formula	electron mobility (experimental) [m²/(V s)]
Si (Fd-3m, diamond, pure, 77 K)	2.1
InAs0.54Sb0.46 (polycrystal, n-type, 773 K)	0.5
Cd3As2 (2e+18 carriers per cm³, Hall, 300 K)	1.48
Si (approximate, 298 K)	0.135
Hg0.69Cd0.31Te (film, 6e+14 carriers per cm³, n-type, As-doped, 200 C Hg-saturated anneal, Hall, 77 K)	1.4
PbTe (Fm-3m, NaCl type, 77 K)	3
ZnSe (intrinsic, 300 K)	0.053
InAs0.38Sb0.62 (polycrystal, n-type, 273 K)	3.2
InSb (F-43m, ZnS type, approximate value, 300 K)	7.8
CdTe (77 K)	1.5
GaAs (film, n-type VPE, donors 7.35e14 cm-3, compensation 0.65, 78 K)	7.3
InSb (lattice mobility, 298 K)	7.7
InAs (polycrystal, n-type, 473 K)	1
GaN (low field)	0.125